compound & method & monoclinic angle β [°] \\
\hline
Yb2Si2O7 (keiviite-(Yb), thortveitite type) & experiment & 102.11 \\
Y2S3 (monoclinic) & experiment & 98.64 \\
Na2Mn5FeAl(PO4)6 (bobfergusonite, natural mineral, P21/n setting) & experiment & 97.21 \\
Al2Si4O10(OH)2 (pyrophyllite, monoclinic) & experiment & 100 \\
Ag3Pb2Sb3S8 (diaphorite, monoclinic) & experiment & 116.67 \\
CuMnO2 (powder, crednerite) & experiment & 104.08 \\
TlAsS2 (lorandite) & experiment & 104.2 \\
V3O7 (monoclinic, 298 K) & experiment & 95.61 \\
Ag7.3Al7.2Si28.8O72(H2O)18 (heulandite) & experiment & 116.2 \\
SrSc2(SeO3)4 & experiment & 92.106 \\
Co(NH4)4(P3O9)2(H2O)4 & experiment & 95.67 \\
NaCa2(Al5Si13)O36(H2O)14 (stilbite) & experiment & 128.2 \\
NiCr2Se4 (monoclinic) & experiment & 91 \\
Pm2O3 (B-form (monoclinic)) & experiment & 100.1 \\
Na2K3Ca10Al15(PO4)21(OH)7(H2O)26 (englishite) & experiment & 111.27 \\
Fe(NO3)3(H2O)9 & experiment & 95.52 \\
Ba2DyAlO5 (monoclinic) & experiment & 117.1 \\
Li2PdF6 (Na2SnF6 type) & experiment & 117 \\
Na2Mg3Fe2Si8O22(OH)2 (magnesioriebeckite) & experiment & 103.9 \\
KPrP4O12 (α) & experiment & 92.11 \\
Cd4GeSe6 (monoclinic) & experiment & 110.9 \\
K3Ho(SO4)3 (powder, structure type 2, monoclinic) & experiment & 110.81 \\
Ba3P6O18(H2O)8 & experiment & 119.56 \\
ThWB4 & experiment & 104.1 \\
NbBr5 (monoclinic) & experiment & 90 \\
Ce0.08Zr0.92O2 (ceramic, monoclinic, isothermal product, 4 h at 400 C; nominal composition) & experiment & 99.077 \\
Cu2Ba14In4N7 (monoclinic) & experiment & 102.26 \\
K2FeCl4(H2O)2 (douglasite) & experiment & 104.76 \\
Hg9P5I6 & experiment & 119.9 \\
HgCrO4 & experiment & 94 \\
Ba(OH)2(H2O)8 (monoclinic) & experiment & 98.96 \\
Na3BN2 (powder, β-Li3BN2 type) & experiment & 111.32 \\